Measured properties

When NaAlSi3O8 (P-1, albite, mean of T2o site, for Si-O) is measured, the bond length is 1.614 Å.
Researchers measured MnB4 (C2/m, for B-B) and found that its bond length is 1.669 Å.
When BiOI (P4/nmm, PbFCl type, four halogens in same layer, for Bi-I) is measured, the bond length is 3.36 Å.
Researchers measured Na2Mo2O7 (average, tetrahedral Mo site, for Mo-O) and found that its bond length is 1.756 Å.
Researchers measured PbZrF6 (β-BaZrF6 type, A-site (shared-edge) F of ZrF8 dodecahedron, for Zr-F) and found that its bond length is 2.19 Å.
When K3C60 (Fm-3m, powder, fcc, closest carbon-metal distance, for K-C, 300 K) is measured, the bond length is 3.27 Å.
Researchers measured NbI4 (α, bridging iodine, longer distance, for Nb-I) and found that its bond length is 2.9 Å.
When IrO2 (P42/mnm, rutile, 4 O of split shell, for Ir-O) is measured, the bond length is 1.999 Å.
When BN (hexagonal (h-BN), for B-N) is measured, the bond length is 1.45 Å.
Researchers measured Ag8GeS6 (argyrodite, mean of GeS4 tetrahedron, for Ge-S) and found that its bond length is 2.212 Å.
Researchers measured Tl2Ba2CaCu2O8 (equatorial Cu-O, for Cu-O) and found that its bond length is 1.932 Å.
When La2NiO4 (apical oxygen, for La-O, along c) is measured, the bond length is 2.4 Å.
When RuO2 (shortest metal-metal distance, not the Ru-O bond, for Ru-Ru) is measured, the bond length is 3.107 Å.
Researchers measured PbO (Pbcm, massicot, for Pb-O) and found that its bond length is 2.214 Å.
Researchers measured WS2 (CdX2 type, for W-S) and found that its bond length is 2.415 Å.
When Fe3(SO4)4(H2O)14 (P-1, roemerite, Fe(1)-O(9), Fe2+ site, for Fe-O) is measured, the bond length is 2.141 Å.
Researchers measured ClF2AsF6 (monoclinic, terminal F in cation, for Cl-F) and found that its bond length is 1.541 Å.
Researchers measured Sn4P3 (R-3m, laitakarite type, within Sn double layer, for Sn-Sn) and found that its bond length is 3.24 Å.
When KIO2F2 (Pca21, for K-F) is measured, the bond length is 2.63 Å.
Researchers measured SiO2 (amorphous, first peak of radial distribution function, for Si-O) and found that its bond length is 1.62 Å.
Researchers measured ThGeO4 (I41/amd, powder, zircon, shorter set of four bonds, for Th-O, 300 K) and found that its bond length is 2.359 Å.
When BaSnO3 (Pm-3m, perovskite, for Ba-O) is measured, the bond length is 2.89 Å.
Researchers measured CuBr (tetrahedral structure, zinc blende or wurtzite, for Cu-Br) and found that its bond length is 2.46 Å.
Researchers measured Mg(PO2Cl2)2(POCl3)2 (P-1, P(4)-O(6), PO2Cl2 group, for P-O) and found that its bond length is 1.44 Å.
When Be(OH)2 (for Be-O) is measured, the bond length is 1.632 Å.
When YbH2 (for Yb-H) is measured, the bond length is 2.32 Å.
When FeAsS (arsenopyrite, for As-S) is measured, the bond length is 2.33 Å.
Researchers measured IrAs3 (Im-3, skutterudite, longer side of pnicogen rectangle, for As-As) and found that its bond length is 2.574 Å.
Researchers measured (NH4)2MoO3F2 (P212121, orthorhombic, for Mo-F) and found that its bond length is 1.94 Å.
When Zr (Im-3m, β (bcc), at the α-β transition, for Zr-Zr, 1138 K) is measured, the bond length is 3.126 Å.
When NH4N3 (orthorhombic, within azide ion, for N-N) is measured, the bond length is 1.166 Å.
When ReO3 (Pm-3m, ReO3 type, for Re-O) is measured, the bond length is 1.875 Å.